Reported measurements

- Y3Fe5O12 (garnet, 200 K): thermal conductivity (measured) 0.106 W/(cm K)
- CrSi2 (polycrystal, 1273 K): thermal conductivity (measured) 0.042 W/(cm K)
- SiO2 (quartz, at 273 or 293 K, along c): thermal conductivity (measured) 0.133 W/(cm K)
- Cd (76 K): thermal conductivity (measured) 1.14 W/(cm K)
- Be (291 K): thermal conductivity (measured) 1.793 W/(cm K)
- Y2O3 (Nd-doped, 2.7e20 Nd per cm3, 81 K): thermal conductivity (measured) 0.568 W/(cm K)
- AlB12 (polycrystal, α, 300 K): thermal conductivity (measured) 0.04 W/(cm K)
- GaSb: thermal conductivity (measured) 0.33 W/(cm K)
- Pt (purity at least 99.9%, 2000 K): thermal conductivity (measured) 0.913 W/(cm K)
- Ge (423 K): thermal conductivity (measured) 0.4 W/(cm K)
- InP (lattice part, 298 K): thermal conductivity (measured) 0.8 W/(cm K)
- SiC (high purity, 300 K): thermal conductivity (measured) 4.9 W/(cm K)
- BN (polycrystal, hexagonal, pyrolytic (CVD), highly oriented, along a, 235 K): thermal conductivity (measured) 2.5 W/(cm K)
- InAs (polycrystal, 500 K): thermal conductivity (measured) 0.125 W/(cm K)
- Cr7C3 (trigonal, 293 K): thermal conductivity (measured) 0.11 W/(cm K)
- BAs (F-43m, zincblende): thermal conductivity (measured) 11.4 W/(cm K)
- Co0.46Zn0.23Fe2.31O4 (formula from metal weight percentages, zero field, along [5-34], 24 K): thermal conductivity (measured) 0.015 W/(cm K)
- Sm (α, 298 K): thermal conductivity (measured) 0.133 W/(cm K)
- ZnSnAs2 (chalcopyrite, ordered phase, 298 K): thermal conductivity (measured) 0.115 W/(cm K)
- AlSb (lattice part, 298 K): thermal conductivity (measured) 0.6 W/(cm K)
- Al2O3 (polycrystal, 2000 K): thermal conductivity (measured) 0.06 W/(cm K)
- BeO (1300 K): thermal conductivity (measured) 0.258 W/(cm K)
- W (3000 K): thermal conductivity (measured) 0.914 W/(cm K)
- Ge (Fd-3m, diamond, 293 K): thermal conductivity (measured) 0.62 W/(cm K)
- GaN (film, 1e+18 carriers per cm³, n-type, HVPE film on sapphire (0001), 300 K): thermal conductivity (measured) 1.38 W/(cm K)
- KH2AsO4 (tetragonal, along a, 106.2 K): thermal conductivity (measured) 0.0136 W/(cm K)
- GaAs (F-43m, zincblende, 77 K): thermal conductivity (measured) 3 W/(cm K)
- GaSb (F-43m, zincblende, 300 K): thermal conductivity (measured) 0.32 W/(cm K)
- Rh (973 K): thermal conductivity (measured) 1.21 W/(cm K)
- Ir (fcc, 298 K): thermal conductivity (measured) 1.49 W/(cm K)
- Gd3Ga5O12 (garnet, 293 K): thermal conductivity (measured) 0.1 W/(cm K)
- AlAs (270 K): thermal conductivity (measured) 1.1 W/(cm K)